Values from experiment

composition	refractive index (measured)
K2MgF4 (at 589 nm, tetragonal, along c)	1.377
CdSe (P63mc, wurtzite)	2.57
TiO2 (powder, anatase, average over directions)	2.55
Fe2O3 (R-3c, at 759 nm, hematite, in the basal plane)	2.904
Se (at 1060 nm, along c, 293 K)	3.61
Fe3O4 (at 589 nm, magnetite)	2.42
MoO3 (at 589 nm, parallel to c, greatest principal value)	2.54
TiO2 (I41/amd, at 589 nm, anatase, natural mineral)	2.6